Experiment gives LuH0.06 (H migration during short-range ordering after quench, for H, 135 to 170 K) an activation energy of diffusion of 0.433 eV.

Experiment gives V (for O, 333 to 2098 K) an activation energy of diffusion of 1.2792 eV.

Experiments find that Fe (α, for N) has an activation energy of diffusion of 0.75 eV.

Experiment gives AlSb (for Sb) an activation energy of diffusion of 1.5 eV.

Experiment gives SiO2 (amorphous, film, Sb2O5 vapor, O2 + N2, for Sb) an activation energy of diffusion of 8.75 eV.

Experiment gives MgO (for Ni, 1273 to 2123 K) an activation energy of diffusion of 2.01 eV.

Experiments find that Cu (for Cu) has an activation energy of diffusion of 2.1491 eV.

Experiments find that GaAs (for Li, 700 to 1250 K) has an activation energy of diffusion of 0.999 eV.

Experiments find that GaAs (negative muonium (Mu-), heavily Si-doped n-type, from muon hop rate, for Mu, 475 to 625 K) has an activation energy of diffusion of 0.73 eV.

Experiments find that SiO2 (amorphous, film, for Na) has an activation energy of diffusion of 0.66 eV.

Experiment gives GaAs (for Te, 1273 to 1423 K) an activation energy of diffusion of 3.5 eV.

Experiment gives La2NiO4 (tabulated as chemical diffusion, in air, for O) an activation energy of diffusion of 0.85 eV.

Experiments find that InAs (for Cd) has an activation energy of diffusion of 2.4 eV.

Experiments find that Mg (for Mg, in the basal plane) has an activation energy of diffusion of 1.4093 eV.

Experiments find that Be (P63/mmc, hcp, for Be, along c, 836 to 1343 K) has an activation energy of diffusion of 1.71 eV.

Experiments find that Ta (bcc, below -75 C, small D concentration, for D) has an activation energy of diffusion of 0.039 eV.

Experiment gives Si (intrinsic, inert ambient, for As, 1113 to 1523 K) an activation energy of diffusion of 4.05 eV.

Experiment gives CdS (singly ionized Cd interstitials, in sulfur vapor, for Cd, 723 to 923 K) an activation energy of diffusion of 0.6 eV.

Experiment gives LiCoO2 (joint fit to LiCoO2 and LiNi1/3Mn1/3Co1/3O2 samples, slightly Li-deficient, for Li) an activation energy of diffusion of 0.8 eV.

Experiments find that Pr7O12 (oxygen self-diffusion near PrO1.714, in oxygen gas, for O) has an activation energy of diffusion of 0.82609 eV.

Experiment gives Si (interstitialcy mechanism, for O) an activation energy of diffusion of 2.44 eV.

Experiment gives SiO2 (amorphous, film, thin gate oxide, from heavily B-doped polysilicon, for B) an activation energy of diffusion of 3.82 eV.

Experiment gives CdS (high Cd pressure, fixed at 1 atm Cd, for Cd) an activation energy of diffusion of 1.26 eV.

Experiments find that V (bcc, for H) has an activation energy of diffusion of 0.045 eV.